| compound | superconducting temperature [K], experimental |
|---|---|
| YBa2Cu3O7 (film, highest for mixed a- and c-axis oriented sputtered films, off-stoichiometric metals) | 87.4 |